- SiC (6H, drift, 300 K): hole mobility (measured) 40 cm²/(V s)
- Ge (Fd-3m, diamond, p-type, Hall, 298 K): hole mobility (measured) 1600 cm²/(V s)